Measured properties

composition	defect level above the valence band (measured) [eV]
Ge (substitutional Cu, first acceptor level, 0/-, for Cu)	0.04
Ge (acceptor, first ionization level (E1), for Ni)	0.22
GaAs (suggested identity, for Ga vacancy)	0.042
Si (double donor +/++, interstitial, for V)	0.32
Si (single donor, substitutional Ni-H complex, for NiH)	0.49
Ge (substitutional, donor, +/0 transition, for Au)	0.044
Ge (double acceptor, first ionisation level, for Cd)	0.06
ZnO (deep acceptor, N on O site, charge transition level, for N)	1.4
GaAs (acceptor, Cu_A level, for Cu)	0.15
SiC (4H, acceptor, Al-implanted layer (1e19 cm-3 Al), fit with microcanonical distribution including excited states, for Al)	0.18
Si (for Zn)	0.3
Ge (Sb co-doped, Sb below Zn concentration, for Zn)	0.035
Si (Fd-3m, diamond, donor, for Fe)	0.39
CdTe (acceptor, Sb on Te site, for Sb)	0.29
Ge (substitutional acceptor, 0/-, p-type, Arrhenius activation energy, for Ni)	0.22
CdTe (acceptor, neutral vacancy, for Cd vacancy)	0.06